Reported measurements

MnSn(OH)6 (Pn-3, powder) was studied experimentally, and its unit cell equals a = 7.89 Å.